CoSb3 (powder, for Sb, 4 K) by measurement -> quadrupole splitting 8.89 mm/s
BaFe12O19 (ceramic, 12k octahedral site, for Fe) by measurement -> quadrupole splitting 0.401 mm/s
Mg0.914Fe0.076Al1.999O4 (Fd-3m, spinel, tetrahedral Fe2+, minor doublet; natural, unannealed, for Fe, 220 K) by measurement -> quadrupole splitting 1.93 mm/s
YbVO3 (for Yb, 4.2 K) by measurement -> quadrupole splitting 3.7 mm/s